Values from experiment

Measurements on Nb2C (hexagonal close-packed L'3) yield a unit cell of a = 3.127 Å, c = 4.972 Å.
Measurements on ZrCoGe2 (TiNiSi2 type, tetragonal) yield a unit cell of a = 13.2 Å, c = 5.23 Å.
Measurements on Al2Si4O10(OH)2 (powder, pyrophyllite 1Tc, triclinic cell, natural sample) yield a unit cell of a = 5.173 Å, b = 8.96 Å, c = 9.36 Å.
By experiment, one obtains for PbCrO4 (crocoite) a unit cell of c = 6.771 Å.
Measurements on BN (R3m, rhombohedral) yield a unit cell of a = 2.504 Å.
By experiment, one obtains for SiO2 (MX-1 tridymite, average structure, 295 K) a unit cell of a = 8.6 Å, b = 5.01 Å, c = 16.43 Å.
By experiment, one obtains for Bi12GeO20 (I23, cubic, 298 K) a unit cell of a = 10.146 Å.
By experiment, one obtains for InPS4 (tetragonal) a unit cell of a = 5.6 Å.